Q: What isomer shift has been measured for Fe0.702Al0.298 (disordered bcc, mean, relative to alpha-Fe, disordered alloy, for Fe)?
A: 0.112 mm/s.

Q: What isomer shift has been measured for SnTaS2 (layer intercalation compound, relative to BaSnO3, for Sn, 78 K)?
A: 3.13 mm/s.

Task: give the experimental result for Fe3O4 (orthorhombic low-temperature, Fe2+ on B sites, relative to hydrated sodium nitroprusside, for Fe, 85 K).
Answer: isomer shift 1.06 mm/s

Q: What isomer shift has been measured for Mg0.85Fe0.15SiO3 (pyroxene, against Fe metal; octahedral Fe2+, 80% of area, for Fe, 77 K)?
A: 1.28 mm/s.

Task: give the experimental result for FeAs2 (Pnnm, löllingite, against metallic iron, for Fe).
Answer: isomer shift 0.314 mm/s

Q: What isomer shift has been measured for Fe0.861Mn0.139 (polycrystal, bcc, relative to alpha-Fe; Fe with 1 Mn nearest neighbour, for Fe, 298 K)?
A: -0.002 mm/s.

Task: give the experimental result for KIO4 (129I, relative to ZnTe source, for I).
Answer: isomer shift -2.3 mm/s

Task: give the experimental result for ZnFe2O4 (ceramic, against metallic iron, quenched from 1000 C, for Fe, 298 K).
Answer: isomer shift 0.34 mm/s